{"formula": "SO3 (β)", "source": "measured", "heat of fusion [kJ/mol]": 13.4}
{"formula": "CaSiO3 (wollastonite, metastable melting)", "source": "measured", "heat of fusion [kJ/mol]": 62}
{"formula": "SeO3", "source": "measured", "heat of fusion [kJ/mol]": 7.1}
{"formula": "GeTe", "source": "measured", "heat of fusion [kJ/mol]": 46.9}